CaCN2 (R-3m, F5_1) | experimental | melting point 1340 °C
B10H16 | experimental | melting point 196 °C
LiNO3 | experimental | melting point 246.7 °C
HClO4(H2O)2.5 (solid) | experimental | melting point -29.8 °C
PdCl2 (rhombohedral) | experimental | melting point 679 °C
CaI2(H2O)6 (congruent, hydrate in water system) | experimental | melting point 42 °C
V3Si (congruent) | experimental | melting point 1935 °C
W2C (orthorhombic) | experimental | melting point 2730 °C
PbCrO4 (monoclinic) | experimental | melting point 844 °C
TiN (Fm-3m, NaCl type, N2 liberated on melting) | experimental | melting point 2930 °C
Na2CO3(H2O)10 (incongruent) | experimental | melting point 32 °C
Mo2C (β, hcp) | experimental | melting point 2485 °C
As2S3 (listed as liquidus temperature) | experimental | melting point 310 °C
BaB2O4 (R-3c, α, congruent) | experimental | melting point 1095 °C
Ca(PO3)2 | experimental | melting point 975 °C
K2WO4 | experimental | melting point 894 °C
K | experimental | melting point 63.71 °C
NaHSO4 | experimental | melting point 186 °C
Cs2NaLaBr6 (doped with 5 mol% Ce3+) | experimental | melting point 595 °C
Pb3(PO4)2 | experimental | melting point 1015 °C
ThSi2 (congruent, approximate) | experimental | melting point 1900 °C
Se (grey) | experimental | melting point 217.4 °C
Cs2ReCl6 | experimental | melting point 980 °C
Os (cph) | experimental | melting point 3050 °C